composition	Young's modulus (measured) [GPa]
PbTe (Fm-3m, altaite)	49.4
Al2O3 (ceramic, hot-pressed)	380
Si (Fd-3m, diamond, along [100])	130.2
Mg (along c)	50.3